Measurements on La0.7Ca0.18Sr0.12MnO3 yield a Curie temperature of 300 K. Measurements on GdCo11Ti (I4/mmm, ThMn12 type) yield a Curie temperature of 1080 K. By experiment, one obtains for Nd0.5Gd1.5Fe16Co (R-3m, powder, Th2Zn17 type) a Curie temperature of 555 K. By experiment, one obtains for SmFe4P12 (Im-3, filled skutterudite) a Curie temperature of 1.6 K.